## Na (Im-3m, bcc, standard sublimation enthalpy)
Measured results
cohesive energy: 109 kJ/mol

## Ru (enthalpy of atomization at 298 K, 298 K)
Measured results
cohesive energy: 640 kJ/mol

## V (Im-3m, bcc, sublimation enthalpy at 298 K, 298 K)
Measured results
cohesive energy: 514 kJ/mol

## Ag (atomisation enthalpy at 298 K, 298 K)
Measured results
cohesive energy: 285 kJ/mol

## Ti (P63/mmc, α, A3 (hcp), enthalpy of sublimation at 298 K, 298 K)
Measured results
cohesive energy: 470 kJ/mol

## S (α, standard enthalpy of atomization)
Measured results
cohesive energy: 278 kJ/mol

## FeCl3 (standard enthalpy of atomisation at 298 K, 298 K)
Measured results
cohesive energy: 1180 kJ/mol

## Be (enthalpy of atomisation)
Measured results
cohesive energy: 321 kJ/mol

## Fe (standard enthalpy of vaporization to monatomic gas at 298 K, 298 K)
Measured results
cohesive energy: 416 kJ/mol

## Au (sublimation energy)
Measured results
cohesive energy: 385 kJ/mol

## As (enthalpy of atomisation at 298 K, not 0 K, 298 K)
Measured results
cohesive energy: 302 kJ/mol

## Pt (enthalpy of atomization at room temperature, 298 K)
Measured results
cohesive energy: 564 kJ/mol

## W (atomization enthalpy of standard state, 298 K)
Measured results
cohesive energy: 850 kJ/mol

## Te (hexagonal, atomisation enthalpy at 298 K, 298 K)
Measured results
cohesive energy: 199 kJ/mol

## Nb (atomisation enthalpy at 298 K, 298 K)
Measured results
cohesive energy: 726 kJ/mol

## Cr (atomization enthalpy at 298 K, not 0 K, 298 K)
Measured results
cohesive energy: 397 kJ/mol